Values from experiment

When Ni9Sb2S8 (P4/mmm, at 580 nm, tučekite, R1, polished section, natural mineral with minor Fe, Co) is measured, the reflectance is 47.6 %. Researchers measured Ti (at 400 nm) and found that its reflectance is 53.3 %. When CuAgS (at 546 nm, stromeyerite, R2, maximum, polarised, in air) is measured, the reflectance is 30.9 %. When Cr (at 546 nm) is measured, the reflectance is 48.2 %. When FeTiO3 (ilmenite, white light (3050 K source), relative to pyrite 54.5%, mean over orientations, 298 K) is measured, the reflectance is 19.4 %. Researchers measured Pd2Sb (Cmc21, at 546 nm, naldrettite, R2, in air) and found that its reflectance is 55.1 %. Researchers measured C (at 400 nm, graphite, R2, maximum for polarised light) and found that its reflectance is 18.7 %. When Au (film, at 220 nm, freshly evaporated opaque film) is measured, the reflectance is 27.5 %.